Laboratory data

formula, source, density [g/cm³]
FeOOH (goethite), lab-measured, 4.3
CeO2, lab-measured, 7.1
"Na8RbGa3As6 (X-ray density, 200 K)", lab-measured, 3.3
"La2.64Dy1.36Ge3S12 (trigonal, calculated from X-ray cell)", lab-measured, 4.6